Task: give the experimental result for ZnO (in O2, for Zn, 1273 to 1523 K).
Answer: diffusion prefactor D0 1.3e-05 cm²/s

Q: What diffusion prefactor D0 has been measured for Cu (for Cu)?
A: 0.5 cm²/s.

Task: give the experimental result for U (Im-3m, γ, bcc, for U).
Answer: diffusion prefactor D0 0.0023 cm²/s

Task: give the experimental result for Fe0.7Mn0.3 (chemical interdiffusion coefficient, for Mn, 1123 to 1573 K).
Answer: diffusion prefactor D0 0.12 cm²/s

Q: What diffusion prefactor D0 has been measured for Sb (for Sb)?
A: 1 cm²/s.

Q: What diffusion prefactor D0 has been measured for AgI (β, for I, 353 to 413 K)?
A: 4.7e-10 cm²/s.

Task: give the experimental result for Ge (for H, 1073 to 1183 K).
Answer: diffusion prefactor D0 0.0027 cm²/s

Q: What diffusion prefactor D0 has been measured for InAs (F-43m, zincblende, for Se)?
A: 13 cm²/s.

Q: What diffusion prefactor D0 has been measured for CdS (for Ag, 523 to 773 K)?
A: 25 cm²/s.

Q: What diffusion prefactor D0 has been measured for ZrO2 (film, from oxidation, for O, 573 to 663 K)?
A: 0.0009 cm²/s.

Q: What diffusion prefactor D0 has been measured for Ag (for Ni, 903 to 1200 K)?
A: 15 cm²/s.

Task: give the experimental result for Fe (Im-3m, polycrystal, α, paramagnetic, for Ni, 1054 to 1173 K).
Answer: diffusion prefactor D0 9.9 cm²/s

Q: What diffusion prefactor D0 has been measured for Fe (Im-3m, α (bcc), for N)?
A: 0.003 cm²/s.

Task: give the experimental result for Ge (for Sb, 873 to 1173 K).
Answer: diffusion prefactor D0 10 cm²/s

Q: What diffusion prefactor D0 has been measured for Fe (γ, for Cu, 1378 to 1641 K)?
A: 0.43 cm²/s.

Q: What diffusion prefactor D0 has been measured for SiO2 (amorphous, for Ga)?
A: 380000 cm²/s.

Task: give the experimental result for Ge (volume diffusion, for In, 783 to 1153 K).
Answer: diffusion prefactor D0 10 cm²/s

Task: give the experimental result for Zn0.9932Ag0.0068 (for Ag, along c, 593 to 688 K).
Answer: diffusion prefactor D0 0.35 cm²/s

Q: What diffusion prefactor D0 has been measured for Fe (Im-3m, α, bcc, interstitial impurity, for C)?
A: 0.004 cm²/s.

Task: give the experimental result for BeO (for He, 1353 to 1673 K).
Answer: diffusion prefactor D0 0.0025 cm²/s

Q: What diffusion prefactor D0 has been measured for ZnO (for Zn, 1223 to 1653 K)?
A: 1.3 cm²/s.

Task: give the experimental result for In (for In).
Answer: diffusion prefactor D0 3 cm²/s

Task: give the experimental result for Cr (for N, 413 to 453 K).
Answer: diffusion prefactor D0 0.016 cm²/s

Task: give the experimental result for Tl (Im-3m, β, bcc, for Tl).
Answer: diffusion prefactor D0 0.4 cm²/s

Q: What diffusion prefactor D0 has been measured for Ni0.957Co0.043 (for Ni, 1486 to 1641 K)?
A: 2.9 cm²/s.

Q: What diffusion prefactor D0 has been measured for Zr0.48Nb0.52C0.8 (for Nb, 2500 to 3100 K)?
A: 51 cm²/s.

Q: What diffusion prefactor D0 has been measured for Be0.33Cu0.67 (β, intrinsic diffusion, approximate composition, for Cu)?
A: 0.045 cm²/s.

Task: give the experimental result for Fe (austenite, for C).
Answer: diffusion prefactor D0 0.2 cm²/s

Q: What diffusion prefactor D0 has been measured for Nb (for Nb, 1803 to 2393 K)?
A: 4 cm²/s.

Q: What diffusion prefactor D0 has been measured for Ni (for W, 1373 to 1548 K)?
A: 1.1 cm²/s.

Task: give the experimental result for Co0.9478Mn0.0522 (polycrystal, from 1141 K up to Tc, for Mn).
Answer: diffusion prefactor D0 1.4 cm²/s

Task: give the experimental result for Si0.9Ge0.1 (unstrained, for Ge).
Answer: diffusion prefactor D0 400 cm²/s